Nb (Im-3m, polycrystal, bcc, commercial purity, 298 K) by measurement -> Young's modulus 104 GPa
SiC (ceramic, pressureless sintered, 3.00-3.12 g/cm3) by measurement -> Young's modulus 300 GPa